Laboratory data

Researchers measured Nb3Sn (tunnelling) and found that its electron–phonon coupling constant is 1.78.

Researchers measured C8KHg (mu* = 0.1 assumed, McMillan) and found that its electron–phonon coupling constant is 0.45.

Researchers measured Na (recommended thermodynamic lambda) and found that its electron–phonon coupling constant is 0.16.

Researchers measured (Mo0.4Ru0.6)80P20 (amorphous, from McMillan equation with mu* = 0.13, McMillan) and found that its electron–phonon coupling constant is 0.65.